Measured properties

composition	refractive index (experimental)
(NH4)2Cu(SO4)2(H2O)6 (monoclinic, yellow light, middle principal value)	1.497
BaSi2O5 (at 589 nm, middle principal value)	1.612
CsClO4 (at 589 nm, greatest principal value, 298 K)	1.4804
CsI (at 39220 nm, 297 K)	1.681
H2O (P63/mmc, at 650 nm, ice Ih, 253 K)	1.3085
KAlSiO4 (at 589 nm, kalsilite, single listed value)	1.54
Al4(PO4)3(OH)3 (at 589 nm, trolleite, greatest principal value)	1.643
SiO2 (at 589 nm, α-quartz, along c, 293 K)	1.5534
MnCO3 (at 589 nm, rhodochrosite, least principal value)	1.6
CaMgSiO4 (at 589 nm, monticellite, least principal value)	1.639
LiI (Eu-doped, lithium-6 isotope, at 470-485 nm)	1.96
FeCO3 (at 589 nm, siderite, in the basal plane)	1.875
H2NaZn3(AsO4)3 (at 589 nm, greatest principal value)	1.778
MgO (at 7000 nm)	1.525
Co (at 488 nm, in the basal plane)	1.88
Al2O3 (at 589 nm, corundum, along c)	1.759
ZrSiO4 (at 589 nm, zircon, approximate value, along c)	1.968
Al2SiO5 (andalusite, red light, natural mineral, greatest principal value)	1.643
Na3PO4(H2O)6 (at 589 nm, greatest principal value)	1.477
ZnO (at 1058 nm, hexagonal, along c)	1.955
SiO2 (amorphous, at 4592 nm)	1.365
Na3K6Ti2Al2Si8O26Cl3 (C2/m, at 589 nm, altisite, greatest principal value)	1.654
Ca2Al2.895Fe0.105Si3O13H (Pnma, at 589 nm, zoisite, natural, minor impurities, least principal value)	1.6976
MgHPO4(H2O)7 (C2/c, at 589 nm, phosphorrösslerite, greatest principal value)	1.486